K1.6Li0.3Al10.7O17 (R-3m, film, β''-Al2O3 type, single-crystal film) by measurement -> unit cell a = 5.6 Å, c = 34.126 Å
HCrO2 (R-3m, 297 K) by measurement -> unit cell a = 2.976 Å, c = 13.36 Å
Ca1.5Sr0.5FeReO6 (monoclinic double perovskite) by measurement -> unit cell a = 5.46 Å, b = 5.51 Å, c = 7.75 Å
ErBa2Cu3O6 (tetragonal, oxygen-deficient) by measurement -> unit cell a = 3.854 Å, c = 11.796 Å